C (Fd-3m, diamond, synthetic type IIA, from measured diffusivity, 298 K) | measured | thermal conductivity 22.3 W/(cm K)
CeO2 | measured | thermal conductivity 0.108 W/(cm K)
ZrSiO4 (zircon, natural crystal with some impurity, along c, 318.8 K) | measured | thermal conductivity 0.0392 W/(cm K)
C (Fd-3m, diamond, type IIa, unirradiated, 320 K) | measured | thermal conductivity 19 W/(cm K)